In the laboratory, GaP0.43As0.57 (film, single-crystal epitaxial film, 300 K) shows a spin-orbit splitting of the valence band of 0.242 eV.
According to lab measurements, CdS (cubic) has a spin-orbit splitting of the valence band of 0.064 eV.
In the laboratory, ZnSnP2 (300 K) shows a spin-orbit splitting of the valence band of 0.09 eV.
In the laboratory, CuInS2 (roquesite, 300 K) shows a spin-orbit splitting of the valence band of -0.02 eV.
According to lab measurements, GaAs (F-43m, zincblende) has a spin-orbit splitting of the valence band of 0.34 eV.
According to lab measurements, InAs (F-43m, zincblende) has a spin-orbit splitting of the valence band of 0.43 eV.
In the laboratory, AgGaS2 (I-42d, chalcopyrite, from interband transitions, quasi-cubic model, 77 K) shows a spin-orbit splitting of the valence band of 0 eV.
According to lab measurements, GaP0.78As0.22 (film, single-crystal epitaxial film, 300 K) has a spin-orbit splitting of the valence band of 0.17 eV.